Laboratory data

As measured, GaAs (acceptor, for Zn) is found to have a defect level above the valence band of 31.4 meV.
CuInSe2 (film, acceptor, Cu-rich film, for Cu on In antisite) was studied experimentally, and its defect level above the valence band equals 83 meV.
As measured, Ge (acceptor, ionization energy, A1 line set of split ground state, for Be-H complex) is found to have a defect level above the valence band of 11.29 meV.
As measured, ZnO (acceptor, for N) is found to have a defect level above the valence band of 180 meV.